Laboratory data

composition	breakdown field (measured) [MV/cm]
AlN (film, partly amorphous (about 30% by volume) film on SiC, MIS capacitor, grown at 325 C)	6.8
La2O3 (film)	4.2
Al2O3 (film, RF sputtered film)	1
Ge (Fd-3m, diamond, approximate, 300 K)	0.08